Measured properties

composition	band gap (lab-measured) [eV]
AlN (P63mc, wurtzite, 298 K)	6.02
ZnS (approximate)	3.8
SiC (3C, 300 K)	2.23
InAs (F-43m, zincblende, direct, 0 K)	0.4
SiC (P63mc, 4H, indirect, exciton energy gap (exciton binding energy not added), low temperature, optical absorption and luminescence)	3.27
MoO3 (α)	3.1
GaAs (direct, high-purity undoped, optical absorption, 185 K)	1.48
EuSe (Fm-3m, NaCl type, 4f to 5d(t2g) conduction band)	1.8
CsBr	7.18
KTa0.77Nb0.23O3	3.2
Ga0.5In0.5P (film, MOCVD solar cell layer)	1.85
AlAs (F-43m, zincblende, indirect, 300 K)	2.13